Laboratory data

According to lab measurements, ZnO (P63mc, film, wurtzite, O 1s, lattice oxide component, for O) has a core-level binding energy of 530.2 eV.
In the laboratory, Ir(NH3)5Cl3 (4f7/2, for Ir) shows a core-level binding energy of 63.9 eV.
According to lab measurements, K2PdCl4 (Pd 3d5/2, referenced to Pd metal at 335.5 eV, for Pd) has a core-level binding energy of 338.1 eV.
According to lab measurements, Mg2Cu (1s, relative to Fermi level, for Mg) has a core-level binding energy of 1302.9 eV.
In the laboratory, BaCO3 (4d5/2, C1s at 285.0 eV, for Ba) shows a core-level binding energy of 89.1 eV.
According to lab measurements, Fe3O4 (2p1/2, for Fe) has a core-level binding energy of 723.5 eV.
In the laboratory, NaBaBi2(PO4)3 (I-43d, powder, eulytite, 1s, main lattice peak, 0.05 Sm3+ doped, C 1s reference, for O) shows a core-level binding energy of 530.8 eV.
According to lab measurements, SF6 (2p, solid state, for S) has a core-level binding energy of 177.4 eV.
According to lab measurements, Nd (4d3/2, for Nd) has a core-level binding energy of 124 eV.
In the laboratory, Al2O3 (2p, for Al) shows a core-level binding energy of 75 eV.
In the laboratory, Os (4f7/2, for Os) shows a core-level binding energy of 50.7 eV.
In the laboratory, Si (powder, cubic, 2p, Si-Si component, approximate, for Si) shows a core-level binding energy of 98.8 eV.
In the laboratory, SbI3 (3d5/2, for Sb) shows a core-level binding energy of 530.6 eV.
According to lab measurements, Tl (5d3/2, for Tl) has a core-level binding energy of 14.5 eV.
In the laboratory, PdO (film, 3d5/2, component in Pd-doped SnO2 film heat-treated at 120 C, for Pd) shows a core-level binding energy of 336 eV.
In the laboratory, MoSe2 (film, 3d3/2, sputtered at room temperature, for Mo) shows a core-level binding energy of 232.3 eV.
According to lab measurements, Fe (2p1/2, for Fe) has a core-level binding energy of 719.8 eV.
According to lab measurements, Pt2Sn3 (3d5/2, treated at 400 °C in vacuum, for Sn) has a core-level binding energy of 484 eV.
In the laboratory, Cs (5p1/2, for Cs) shows a core-level binding energy of 13 eV.
In the laboratory, Si (2s1/2, as-received wafer surface, for Si) shows a core-level binding energy of 148 eV.
According to lab measurements, C (Fd-3m, diamond, 1s, for C) has a core-level binding energy of 285.2 eV.
In the laboratory, NaCl (2p1/2, for Cl) shows a core-level binding energy of 201 eV.
According to lab measurements, CsI (4d5/2, for I) has a core-level binding energy of 50.3 eV.
According to lab measurements, Mg (2p, doublet unresolved, for Mg) has a core-level binding energy of 49.8 eV.